Experimental results

formula	bond length (measured) [Å]
NaCrS2 (for Cr-S)	2.44
SrAlSi4N7 (Pna21, shortest Sr-N distance, Sr2 site, for Sr-N)	2.653
Sr2P2O7 (Pnma, α, mean over second nine-coordinated metal site, for Sr-O, 298 K)	2.72
CuCl (for Cu-Cl)	2.35
YPt2Al3 (Cmmm, YPt2Al3 type, shortest Pt-Al distance, for Pt-Al)	2.533
NbSb2 (C2/m, OsGe2 type, shortest Sb-Sb contact, within Sb2 layer, for Sb-Sb)	2.77
MgF2 (P42/mnm, rutile, four equal bonds of MX6 octahedron, for Mg-F)	1.9968
Gd36Fe64 (amorphous, for Gd-Gd)	3.47